Reported measurements

Sb2Te3 (film, 2.4e+18 carriers per cm³, p-type, grown by ALD at 80 °C, 298 K) | measured | hole mobility 270.5 cm²/(V s)
GaN (film, p-type, Mg-doped, MBE-grown) | measured | hole mobility 41 cm²/(V s)
CuGaO2 (film, 1.7e+18 carriers per cm³, delafossite, p-type, c-axis oriented film, Hall, 298 K) | measured | hole mobility 0.23 cm²/(V s)
ZnSe (F-43m, zincblende, 300 K) | measured | hole mobility 80 cm²/(V s)
GaP (highest experimental value, Hall, 300 K) | measured | hole mobility 120 cm²/(V s)
InP (p-type, Hall, 77 K) | measured | hole mobility 1200 cm²/(V s)
Si (2e+16 carriers per cm³, p-type, Ga-doped, Hall) | measured | hole mobility 317 cm²/(V s)
Ge (Fd-3m, diamond, drift, 300 K) | measured | hole mobility 1900 cm²/(V s)
Cu2O (approximate value, 298 K) | measured | hole mobility 80 cm²/(V s)
Mg2Ge (Fm-3m, fluorite, highest measured value) | measured | hole mobility 106 cm²/(V s)
Bi2Te3 (1.5e+19 carriers per cm³, p-type, Mn-doped, 2.7e20 Mn per cm3, 298 K) | measured | hole mobility 171 cm²/(V s)
GaSb (1.7e+17 carriers per cm³, p-type, grown by vertical Bridgman) | measured | hole mobility 610 cm²/(V s)
SiC | measured | hole mobility 60 cm²/(V s)
Xe (solid, drift, 161 K) | measured | hole mobility 0.018 cm²/(V s)
GeTe (R3m, polycrystal, 9.1e+20 carriers per cm³, rhombohedral, Hall, 300 K) | measured | hole mobility 57 cm²/(V s)
LaOCuTe (P4/nmm, ZrCuSiAs type) | measured | hole mobility 80 cm²/(V s)
PbS (300 K) | measured | hole mobility 800 cm²/(V s)
C (2e+13 carriers per cm³, diamond, natural type IIb, p-type, approximate) | measured | hole mobility 1500 cm²/(V s)
Si (film, 8.1e+17 carriers per cm³, p-type, B-doped, MBE epilayer, Hall) | measured | hole mobility 126 cm²/(V s)
FeSi2 (β, p-type, maximum of mobility versus temperature, Hall, 74 K) | measured | hole mobility 1200 cm²/(V s)
LaCuOSe (P4/nmm, film, 2e+20 carriers per cm³, Mg-doped epitaxial film, 298 K) | measured | hole mobility 4 cm²/(V s)
InAs (F-43m, zincblende, acceptor density about 1e15 cm-3, 300 K) | measured | hole mobility 480 cm²/(V s)
InAs (F-43m, cubic ZnS, heavy holes, 300 K) | measured | hole mobility 450 cm²/(V s)
Si (approximate, 298 K) | measured | hole mobility 400 cm²/(V s)
InSb (guide value, pure material, 300 K) | measured | hole mobility 750 cm²/(V s)
ZnS (P63mc, wurtzite) | measured | hole mobility 15 cm²/(V s)
HgI2 (approximate, in the basal plane, 298 K) | measured | hole mobility 23 cm²/(V s)
CdTe (pure material, 300 K) | measured | hole mobility 100 cm²/(V s)
CrSi2 (p-type, 300 K) | measured | hole mobility 15 cm²/(V s)
SnSe (polycrystal, 3e+17 carriers per cm³, undoped, ball-milled 20 h, sintered 1 h, Hall) | measured | hole mobility 1.44 cm²/(V s)
BaCuTeF (P4/nmm, film, 1e+20 carriers per cm³, epitaxial film, 298 K) | measured | hole mobility 6 cm²/(V s)
LuPtSb (film, (001) film, Fermi level slightly inside valence band; carrier sign not stated explicitly, Hall, 300 K) | measured | hole mobility 550 cm²/(V s)